The band gap in cadmium chromium sulfide amounts to 1.6 eV.

The band gap of AgMo6S8 is 0 eV, as it is metallic.